Measured properties

When GdB2 (hexagonal) is measured, the density is 7.92 g/cm³.
When Se (hexagonal (gray)) is measured, the density is 4.79 g/cm³.
Researchers measured SiC (particulate reinforcement) and found that its density is 3.21 g/cm³.
When CuS (covellite, specific gravity) is measured, the density is 4.68 g/cm³.
Researchers measured Fe2O3 (haematite, approximate, natural mineral) and found that its density is 5.1 g/cm³.
When ZnS (wurtzite) is measured, the density is 3.98 g/cm³.
When HgCl2 (293 to 298 K) is measured, the density is 5.44 g/cm³.
Researchers measured Na0.5Ca0.5Al1.5Si2.5O8 (andesine) and found that its density is 2.69 g/cm³.